[experimental] Rh50Al41Cu9 (Pm-3m, CsCl-type B2): density = 8.6 g/cm³
[experimental] CaSO4 (298 K): density = 3 g/cm³
[experimental] Al2SiO5 (Pnnm, andalusite, specific gravity relative to water): density = 3.2 g/cm³
[experimental] LaC2 (tetragonal, 298 K): density = 5.29 g/cm³
[experimental] ZrC0.55 (NaCl type): density = 6.294 g/cm³
[experimental] MnSO4(H2O)5: density = 2.1 g/cm³
[experimental] Mg(ClO4)2(H2O)6 (orthorhombic): density = 1.98 g/cm³
[experimental] (Ca0.04Na0.54K0.01)(Mg3.01Fe2.35Fe0.14Al1.37Mn0.03Ti0.02Li0.02Cr0.02)(Si5.95Al2.05)O22(OH)2 (Pnma, gedrite): density = 3.29 g/cm³
[experimental] Tl4SnS4 (monoclinic): density = 6.9 g/cm³
[experimental] Ba2GeO4 (orthorhombic): density = 5.71 g/cm³
[experimental] SrSO4 (celestite, specific gravity): density = 3.97 g/cm³
[experimental] Cd4PAsBr3 (Pa-3): density = 5.42 g/cm³
[experimental] Os (P63/mmc, hcp, 293 K): density = 22.58 g/cm³
[experimental] CuS (P63/mmc, covellite): density = 4.67 g/cm³
[experimental] Cr3C2 (rhombic): density = 6.74 g/cm³
[experimental] MgCl2(H2O)6 (bischofite, calculated from X-ray cell): density = 1.585 g/cm³
[experimental] Ni4B3 (monoclinic, theoretical density): density = 7.43 g/cm³
[experimental] CeSi2 (tetragonal, 298 K): density = 5.31 g/cm³
[experimental] BaTiSi3O9 (benitoite): density = 3.68 g/cm³
[experimental] La1.5Dy1.5Si1.66Se7 (hexagonal, calculated from X-ray cell): density = 5.992 g/cm³
[experimental] InTeI (monoclinic, experimental density, not X-ray): density = 5.07 g/cm³
[experimental] K3Cu5AlO2(AsO4)4 (dmisokolovite, monoclinic, calculated from X-ray cell): density = 4.26 g/cm³
[experimental] Al (specific gravity, water at 0 C = 1): density = 2.67 g/cm³
[experimental] AlN (reinforcement filament or whisker, from specific gravity): density = 3.3 g/cm³
[experimental] Al2BeO4 (Pnma, chrysoberyl): density = 3.72 g/cm³
[experimental] Au (rounded to integer): density = 19 g/cm³
[experimental] Au0.726Ag0.068Cu0.206 (21 karat alloy, converted from wt%): density = 16.8 g/cm³
[experimental] VO: density = 5.6 g/cm³
[experimental] Kr (solid, solid at melting point, 115.76 K): density = 2.801 g/cm³
[experimental] DyH3 (hexagonal, 298 K): density = 7.1 g/cm³
[experimental] TiO2 (I41/amd, anatase, from unit cell): density = 3.895 g/cm³
[experimental] Ca(NO2)2(H2O) (given as specific gravity): density = 2.23 g/cm³